## GaSb (listed only as dielectric constant)
Measured results
static permittivity: 15

## TiO2 (P42/mnm, film, rutile, 200 nm film on Pt)
Measured results
static permittivity: 100